Laboratory data

- In (I4/mmm, body-centered tetragonal, adiabatic, 298 K): elastic constant C12 (experimental) 40.1 GPa
- Au (Fm-3m, fcc, 298 K): elastic constant C12 (experimental) 157 GPa
- BaF2 (adiabatic, 298 K): elastic constant C12 (experimental) 41.6 GPa
- AlAs (F-43m, zincblende, 298 K): elastic constant C12 (experimental) 57 GPa
- RbI (Fm-3m, B1, adiabatic, 298 K): elastic constant C12 (experimental) 3.78 GPa
- KBr (1003 K): elastic constant C12 (experimental) 5.3 GPa
- GaS (P63/mmc, β): elastic constant C12 (experimental) 33.2 GPa
- KMg3AlSi3O10(OH)2 (phlogopite, natural crystal, monoclinic treated as hexagonal, 298 K): elastic constant C12 (experimental) 30.2 GPa
- Ni: elastic constant C12 (experimental) 155 GPa
- SiO2 (α, 298 K): elastic constant C12 (experimental) 7.1 GPa
- Fe (Im-3m, bcc, 300 K): elastic constant C12 (experimental) 134.1 GPa
- BaF2 (cubic, 298 K): elastic constant C12 (experimental) 40.02 GPa